Measured properties

Ti (β, Fe-55 tracer, for Fe) by measurement -> activation energy of diffusion 32 kcal/mol